Reported measurements

Cu0.72Zn0.28 (for Zn, 1053 K) by measurement -> diffusion coefficient 9.3e-10 cm²/s
Fe (α, for C, 373 K) by measurement -> diffusion coefficient 3.3e-14 cm²/s
Si (nitrogen ambient anneal, dislocated silicon, for C, 1273 K) by measurement -> diffusion coefficient 5e-13 cm²/s
Si (for Ti, 1373 K) by measurement -> diffusion coefficient 4e-09 cm²/s
SiO2 (amorphous, film, for Na, 373 K) by measurement -> diffusion coefficient 3e-15 cm²/s
Al (interdiffusion, 0.84 at.% Zn initially, for Zn, 746 K) by measurement -> diffusion coefficient 5.3e-10 cm²/s
NiAl2O4 (spinel, average across growing product layer, derived from parabolic rate constant, thermal heating without irradiation, for Al, 1373 K) by measurement -> diffusion coefficient 2.4e-15 cm²/s
Ge (for Sb, 1133 K) by measurement -> diffusion coefficient 1e-10 cm²/s
La0.6Sr0.4Co0.2Fe0.8O3 (ceramic, perovskite, chemical diffusion coefficient, oxygen-deficient (O3-delta), membrane in oxygen gradient, for O, 1173 K) by measurement -> diffusion coefficient 1.7e-05 cm²/s
AgBr (for S, 653 K) by measurement -> diffusion coefficient 1e-10 cm²/s
Cu0.954In0.046 (intrinsic diffusion coefficient, for Cu, 1005 K) by measurement -> diffusion coefficient 1.3e-10 cm²/s
Cu0.9587Zn0.0413 (polycrystal, for Cu, 1220 K) by measurement -> diffusion coefficient 9.23e-10 cm²/s
Cu2O (in equilibrium with 0.1 Torr oxygen, for Cu, 1173 K) by measurement -> diffusion coefficient 7.7e-09 cm²/s
SiC (effective, slow branch, for Ga, 2573 K) by measurement -> diffusion coefficient 3e-12 cm²/s
SrTiO3 (chemical diffusion coefficient of oxygen vacancies, Fe-doped, acceptors 5.6e18 cm-3, for O, 1023 K) by measurement -> diffusion coefficient 8e-05 cm²/s
Ti (alpha, for C, 1108 K) by measurement -> diffusion coefficient 1.3e-08 cm²/s
SiC (effective diffusion coefficient, for N, 2723 K) by measurement -> diffusion coefficient 5e-12 cm²/s
Mg (approximate value, for Mg, 773 K) by measurement -> diffusion coefficient 8.3e-10 cm²/s
Si (for Ga, 1473 K) by measurement -> diffusion coefficient 4e-12 cm²/s
PbO (tracer, pO2 = 10 torr, for O, 787 K) by measurement -> diffusion coefficient 4e-11 cm²/s
Ba0.5Sr0.5Co0.8Fe0.2O3 (perovskite, self-diffusion, oxygen-deficient O3-delta, for O, 873 K) by measurement -> diffusion coefficient 3.3e-07 cm²/s
Fe (fcc, for Fe, 1173 K) by measurement -> diffusion coefficient 6e-14 cm²/s
Cu0.80Pd0.20 (partial (intrinsic) coefficient in chemical gradient, for Cu, 1198 K) by measurement -> diffusion coefficient 7.85e-11 cm²/s
La0.92MnO3 (tracer diffusion coefficient D*, for O, 1273 K) by measurement -> diffusion coefficient 2.45e-13 cm²/s